## CdO
Lab-measured results
smallest direct gap: 2.3 eV

## AlSb (F-43m, zincblende)
Lab-measured results
smallest direct gap: 2.4 eV

## SnO
Lab-measured results
smallest direct gap: 2.5 eV

## AlP (at zone centre, 298 K)
Lab-measured results
smallest direct gap: 3.6 eV

## Ga0.57Al0.43As (film, reflectivity, 300 K)
Lab-measured results
smallest direct gap: 1.97 eV

## GaP (F-43m, sphalerite)
Lab-measured results
smallest direct gap: 2.9 eV

## GaP (zinc-blende, Γ1-Γ8, 0 K)
Lab-measured results
smallest direct gap: 2.88 eV

## CdO (cubic)
Lab-measured results
smallest direct gap: 2.27 eV

## AlSb (at zone centre, 298 K)
Lab-measured results
smallest direct gap: 2.3 eV

## FeSi2 (Cmce, β, n-type, photoconductivity, 300 K)
Lab-measured results
smallest direct gap: 0.85 eV

## C (Fd-3m, diamond, onset of direct absorption, natural diamond, optical absorption)
Lab-measured results
smallest direct gap: 7.12 eV

## SbSI (E perpendicular to c, absorption edge, in the basal plane)
Lab-measured results
smallest direct gap: 1.95 eV

## SrTiO3 (cubic perovskite, Gamma-Gamma, 298 K)
Lab-measured results
smallest direct gap: 3.75 eV

## Ga2O3 (β, ARPES)
Lab-measured results
smallest direct gap: 4.9 eV

## AlAs (Gamma-Gamma)
Lab-measured results
smallest direct gap: 3.13 eV

## SrS (Fm-3m, NaCl structure, at X, 2 K)
Lab-measured results
smallest direct gap: 4.83 eV

## AlP (cubic, at the Γ point, 4.2 K)
Lab-measured results
smallest direct gap: 3.6 eV

## AlAs (F-43m, sphalerite)
Lab-measured results
smallest direct gap: 3.13 eV

## AgInTe2 (absorption, 300 K)
Lab-measured results
smallest direct gap: 1.12 eV

## BaSnO3 (film, heteroepitaxial film)
Lab-measured results
smallest direct gap: 3.36 eV

## Si (approximate, E0 resonance at zone centre)
Lab-measured results
smallest direct gap: 3.4 eV

## CaS (Fm-3m, NaCl structure, at X, 2 K)
Lab-measured results
smallest direct gap: 5.34 eV

## CdO (polycrystal, optical, degenerate n-type, annealed at 900 C, Burstein shifted, photocurrent spectroscopy)
Lab-measured results
smallest direct gap: 2.26 eV